Measured properties

| composition | saturation magnetisation [T], experimental |
|---|---|
| Ni0.4Mg0.6Fe2O4 (Fd-3m, ceramic, spinel, quenched from 1570 K, extrapolated to 0 K, 0 K) | 0.3418 |
| Fe0.65Co0.35 (approximate composition) | 2.45 |
| Er3Fe5O12 (Ia-3d, garnet, 293 K) | 0.0779 |
| Fe (commercial low-carbon soft iron) | 2.15 |
| BaAl1.2Fe10.8O19 (ceramic, M-type hexaferrite, fields up to 20 kOe, about 96% dense, sintered with 3 wt% Bi2O3) | 0.26265 |
| BaFe12O19 (film, mean of six films thicker than 20 um on MgO(111), 298 K) | 0.42 |
| NdFeO3 (orthorhombically distorted perovskite) | 0.0062 |
| CoPt (P4/mmm, L1_0, 298 K) | 1 |
| Co90Fe10 (film, approximate value) | 1.634 |
| Fe4N (approximate) | 1.9 |
| MnBi (high-temperature phase, 293 K) | 0.55 |
| Fe77Cr2B16Si5 (amorphous, metallic glass, saturation induction) | 1.41 |
| SmFe10V2 (I4/mmm, ThMn12 type, 298 K) | 0.77 |
| Fe (ingot iron, annealed) | 2.14 |
| Fe80P13C7 (amorphous, metallic glass, saturation induction, 298 K) | 1.4 |
| Ba2Co2Fe12O22 (Y-type hexagonal ferrite, 293 K) | 0.232 |
| PrFeO3 (orthoferrite (perovskite), weak net moment of canted antiferromagnet, 298 K) | 0.00716 |
| Fe0.513Co0.487 (nominal 50% Co by weight) | 2.45 |
| Y2.1Ca0.9Fe4.15V0.45In0.4O12 (Ia-3d, ceramic, garnet, 300 K) | 0.125 |
| Fe4N (film, γ', 5 nm polycrystalline film on Si(100), 5 K) | 1.417 |
| YFeO3 (orthoferrite (perovskite), weak net moment of canted antiferromagnet, 298 K) | 0.0106 |
| Mn2Ga (F-43m, film, C1_b, sputtered film on V (001), 100 K) | 0.352 |
| In2O3 (film, Cr-doped film with oxygen vacancies, at 10 kOe, 298 K) | 0.049 |
| Sm1.8Gd0.2Co15Mn2 (from emu/g using estimated density, 15 kOe maximum field, 300 K) | 1.14 |
| Li0.5Fe2.5O4 (ordered spinel, 4.2 K) | 0.416 |
| FePd (tetragonal) | 1.39 |
| TbFeO3 (orthorhombically distorted perovskite) | 0.0137 |
| Gd3Fe5O12 (Ia-3d, garnet, 293 K) | 0.001 |
| Mn0.84Fe2.16O4 | 0.591 |
| Y1.5Eu0.7Gd0.8Fe4.3Al0.6Ga0.1O12 (film, garnet, LPE film on {111} garnet substrate, 298 K) | 0.0175 |
| LaCo5 | 0.911 |
| CrO2 (293 K) | 0.65 |